According to lab measurements, K has a Young's modulus of 3.53 GPa.
According to lab measurements, MoSi2 (ceramic, sintered) has a Young's modulus of 407 GPa.
In the laboratory, Ca5(PO4)3(OH) (hydroxyapatite) shows a Young's modulus of 101 GPa.
In the laboratory, Al (approximate) shows a Young's modulus of 65 GPa.